AlF3(H2O)3.5 (constant value given for the range, 288 to 326 K) | experimental | heat capacity 50.5 cal/(mol K)
Sb (293 K) | experimental | heat capacity 5.96 cal/(mol K)
Al (293 K) | experimental | heat capacity 5.77 cal/(mol K)
MgSO4(H2O) (282 K) | experimental | heat capacity 33.21 cal/(mol K)
Al2(SO4)3(H2O)18 (288 to 325 K) | experimental | heat capacity 235 cal/(mol K)
KAsO3 (290 to 372 K) | experimental | heat capacity 25.3 cal/(mol K)
CaO (298 K) | experimental | heat capacity 10.24 cal/(mol K)
Mn (Solid I, 298 K) | experimental | heat capacity 6.29 cal/(mol K)
C (P63/mmc, graphite, 298 K) | experimental | heat capacity 2.07 cal/(mol K)
NiSO4(H2O)6 (298 K) | experimental | heat capacity 78.36 cal/(mol K)
Mn5Si3 (293 K) | experimental | heat capacity 46.7 cal/(mol K)
Yb2O3 (298.15 K) | experimental | heat capacity 27.57 cal/(mol K)
AlCl3(H2O)6 (mean over temperature range, 288 to 327 K) | experimental | heat capacity 76.4 cal/(mol K)
NH4H2PO4 (298 K) | experimental | heat capacity 34 cal/(mol K)
Mn2O3(H2O) (291 to 322 K) | experimental | heat capacity 31 cal/(mol K)
MnF2 (298 K) | experimental | heat capacity 16.2 cal/(mol K)
RuS2 (298 K) | experimental | heat capacity 14.861 cal/(mol K)
SrO (298 K) | experimental | heat capacity 10.77 cal/(mol K)
SrSO4 (298 K) | experimental | heat capacity 25.76 cal/(mol K)
BeF2 (α, quartz, 298 K) | experimental | heat capacity 12.39 cal/(mol K)
NaAlSi2O6 (C2/c, jadeite, 298 K) | experimental | heat capacity 38.34 cal/(mol K)
SnO2 (298 K) | experimental | heat capacity 12.6 cal/(mol K)
Ba(BrO3)2(H2O) (298 K) | experimental | heat capacity 53.5 cal/(mol K)
Fe2SiO4 (fayalite, 298 K) | experimental | heat capacity 31.764 cal/(mol K)